Measured properties

compound, source, resistivity [μΩ cm]
"Fe (technically pure, 293 K)", experimental, 10
Cu (bulk metal), experimental, 1.7
"Zn (trace of Fe, 90 K)", experimental, 1.6
Mn5Si3 (293 K), experimental, 257
"Cu (pure, annealed)", experimental, 1.7
"Sn (β (white tin), 373 K)", experimental, 16
"Be (polycrystal, total resistivity, 99.9+% pure, 1300 K)", experimental, 40
"Al0.989Mg0.011 (polycrystal, 99 wt% Al, 273 K)", experimental, 3
"W (pure bulk, 300 K)", experimental, 5.4
"Sb (polycrystal, rhombohedral, 295 K)", experimental, 36
"Cu (film, metallized layer, less dense than bulk)", experimental, 2.1
"Cr (polycrystal, sintered at 1400 C in hydrogen, 6.95 g/cm3, 1273 K)", experimental, 70
"Cr (polycrystal, electrodeposited at 100 C, annealed at 1200 C)", experimental, 13
"Ti (conductivity, 298 K)", experimental, 42
"Ca60Al40 (amorphous, metallic glass)", experimental, 330
"Ga (residual resistivity subtracted, 295 K)", experimental, 15
"Sn (white tin (tetragonal), 99.9885% purity, 290 K)", experimental, 12
Pd (near 273 K (temperature printed as 237 K)), experimental, 9.8
"Y (hexagonal, 298 K)", experimental, 60
"Mg3Bi2 (printed as conductivity, nominal 40.0 at% Bi, 473 K)", experimental, 312
"Pt (bulk metal, 273 K)", experimental, 9.8
Pt (373 K), experimental, 14
"Sc (P63/mmc, hcp (α), along c, 298 K)", experimental, 29
"Cu0.7Zn0.3 (annealed, 295 K)", experimental, 6.6
"Fe (Im-3m, bcc, 293 K)", experimental, 9.6
"Bi2Sr2CaCu2O8 (Bi-2212, annealed at 745 C in 0.04 mbar O2, 300 K)", experimental, 518
TiC (cubic), experimental, 52
Bi (293 K), experimental, 112
"Tm (P63/mmc, hcp, along c, 298 K)", experimental, 47
HfAl3 (293 K), experimental, 17
Ti2InC (300 K), experimental, 20
Al (293 K), experimental, 2.9